Reported measurements

## CuSe
Measured results
cohesive energy: 603 kJ/mol

## Ca (0 K)
Measured results
cohesive energy: 177.3 kJ/mol

## Co (atomisation enthalpy at 298 K from standard-state element, 298 K)
Measured results
cohesive energy: 426.7 kJ/mol